The accepted value for the forbidden gap of Y₄Si₃S₁₂ is 2.5 eV.

Ir₂Y₃ is a metallic conductor, and has no forbidden gap.